- NaVPO4F (monoclinic): monoclinic angle β (experimental) 102 °
- Gd2Br2C2: monoclinic angle β (experimental) 94 °
- CrS (monoclinic): monoclinic angle β (experimental) 102 °
- Al4.33(Si3Al)O10(OH)8 (donbassite, 1a-2 polytype): monoclinic angle β (experimental) 98 °